Measured properties

## BiCoO3 (P4mm, powder, tetragonal perovskite, onset on compression, to orthorhombic GdFeO3-type Pbnm; complete above 3 GPa, 298 K)
Measured results
transition pressure: 2.4 GPa

## Gd (hR24, to mS4)
Measured results
transition pressure: 60 GPa

## HgCl2 (423 K)
Measured results
transition pressure: 1.2 GPa

## ZnO (P63mc, wurtzite, to NaCl structure, on pressure increase, 298 K)
Measured results
transition pressure: 8 GPa

## KBr (Fm-3m, NaCl type, to CsCl structure, 293 to 473 K)
Measured results
transition pressure: 1.9 GPa

## NH4SCN (299 K)
Measured results
transition pressure: 0.2 GPa

## KHSO4 (III, to IV, 324.6 K)
Measured results
transition pressure: 0.59 GPa

## K2S (479.6 K)
Measured results
transition pressure: 0.49 GPa